- Mg2NiH0.3 (for H): activation energy of diffusion (lab-measured) 280 meV
- LaNi5H6 (for H): activation energy of diffusion (lab-measured) 242 meV
- HfCr2H0.74 (P63/mmc, C14, from jump rate of long-range H diffusion, for H): activation energy of diffusion (lab-measured) 148 meV